formula	monoclinic angle β (measured) [°]
Ti(PO3)3 (C form)	98
CuF2(H2O)2 (monoclinic, 298 K)	100